Values from experiment

Cs2CrBr4 | measured | Curie-Weiss temperature 44 K
AlFeF5(H2O)7 (fit 3.0-80 K) | measured | Curie-Weiss temperature -2.62 K
LiMn2O4 (spinel, Curie-Weiss fit over 400-500 K, 400 to 500 K) | measured | Curie-Weiss temperature -300 K
LaMn0.2Ni0.8O3 | measured | Curie-Weiss temperature 140 K
Mn3Ge2 (paramagnetic Curie point) | measured | Curie-Weiss temperature 300 K
YbNi4P2 (P42/mnm, ZrFe4Si2 type, along c, 200 to 400 K) | measured | Curie-Weiss temperature -7 K
UNi2 (hexagonal Laves phase, fit above Tc with added temperature-dependent matrix susceptibility; small Curie term ascribed to defect local moments) | measured | Curie-Weiss temperature 27 K
TlFeCl3 (fit below about 80 K) | measured | Curie-Weiss temperature -5.5 K
CeGa2 (AlB2 type, in the basal plane) | measured | Curie-Weiss temperature 22 K
HoCo2B2C | measured | Curie-Weiss temperature -15.2 K
Pd2F6 (R-3, LiSbF6 type) | measured | Curie-Weiss temperature 13 K
Tl2MnF5(H2O) (Curie-Weiss fit, high-temperature region) | measured | Curie-Weiss temperature -470 K
Cs2NaErCl6 (fit 2.5-75 K) | measured | Curie-Weiss temperature -1.63 K
GdPdIn (Fe2P type) | measured | Curie-Weiss temperature 103 K
Mg2MnRh5B2 (P4/mbm, Curie-Weiss behaviour above 160 K) | measured | Curie-Weiss temperature -130 K
PrN | measured | Curie-Weiss temperature 0 K